Experiments find that LiF (cubic, 298 K) has a standard entropy of 35.6 J/(mol K).
Experiment gives Te2Br (298 K) a standard entropy of 148 J/(mol K).
Experiments find that NiAs (298.15 K) has a standard entropy of 45.38 J/(mol K).
Experiment gives H3BO3 (P-1, sassolite, 298 K) a standard entropy of 88.74 J/(mol K).